compound	unit cell (lab-measured)
TaSe2 (4Ha)	a = 3.436 Å
Ca4Si2O10F2H6 (bultfonteinite)	a = 10.992 Å, b = 8.185 Å, c = 5.671 Å